Laboratory data

| composition | pressure derivative of the bulk modulus, experimental |
|---|---|
| NaBr (Fm-3m, NaCl structure, isothermal, dB_T/dP, 298 K) | 5.44 |
| Co | 3.6 |